Values from experiment

compound	Curie-Weiss temperature (lab-measured) [K]
GdCoSi2 (Cmcm, CeNiSi2 type)	-8
ReCl5 (fit over 77-300 K)	-266
Y2Mo2O7 (Fd-3m, polycrystal, pyrochlore, approximate, fit 300 to 1000 K)	-200
Gd0.7Lu0.3	220
SrYb2S4 (I-43d, Th3P4 type)	-47
FeAl2O4	-144
TmP	-15
BaMnF4	-40
NpN	82
UB4 (P4/mbm, UB4 type, Curie-Weiss fit above 450 K)	-680
PrBa2Cu3O7 (Pmmm, powder, orthorhombic, oxygen partly redistributed to O(5) site)	-4.4
CuK2(SO4)2(H2O)6 (powder, approximate)	0.035